Measured properties

formula, source, monoclinic angle β [°]
"Eu(PO3)3 (monoclinic C-form, Ic setting)", measured, 97.23
SmPO4 (monazite), measured, 103.78
Fe3(PO4)2(H2O)4 (ludlamite), measured, 100.6
"Bi4Ti3O12 (B1a1 setting, twinned crystal)", measured, 90
"Tl4S3 (β, synthetic)", measured, 103.5
"CuAl4(AsO4)2(OH)8(H2O)4 (ceruleite, monoclinic)", measured, 105.57
Cd2(OH)2SO4 (β), measured, 116.49
"RbBiSiS4 (monoclinic, 153 K)", measured, 108.86
"(PbSe)1.14(NbSe2)2 (powder, monoclinic misfit layer, PbSe sublattice)", measured, 93.1
Ca21Fe3N17 (monoclinic), measured, 95.179
Na2CO3 (natrite), measured, 101
K2CdGe3Se8 (monoclinic), measured, 95.306
Ca2P2O7 (α), measured, 90.3
FeNb3Se10, measured, 114.18
"K0.996Ga1.038Sn0.963Se4 (β, monoclinic)", measured, 98.653
"Ca9Si6O18H2(OH)8(H2O)2 (metajennite, A-centred monoclinic subcell)", measured, 111.44
(NH4)2In2Ge2Se8 (monoclinic), measured, 95.214
"Li2TiO3 (ceramic, β, biphasic sample, nominal 20 mol% Li2TiO3 in Li4SiO4)", measured, 99.854
TbRh3B2 (ErIr3B2 type), measured, 91
Li0.9Mo6O17, measured, 90.59
Hg2(H2PO4)2 (P21/n setting), measured, 92.17
KFeBP2O8(OH) (monoclinic), measured, 101.18
"PaBr5 (α, monoclinic)", measured, 108
Mg(PO3)2, measured, 108.02
"Pu (α, monoclinic, 294 K)", measured, 101.79
CoMo2Sb2O10, measured, 94.214
AuCl3, measured, 113.3
As2S3 (orpiment), measured, 90.8
Te2MoO7 (α), measured, 95.6
"S (monoclinic, S8 rings, 376 K)", measured, 96.73
AuCl(PCl3) (monoclinic), measured, 96.4
"Ga2O3 (β, nanowires about 60 nm across)", measured, 103.7